Band gap
- Mo3Tc: 0 eV
- Tc2Zr: 0 eV